Values from experiment

| composition | vacancy migration energy [eV], experimental |
|---|---|
| MgO (from vacancy mobility, doped with trivalent Al, Sc or Fe, for Mg) | 2.27 |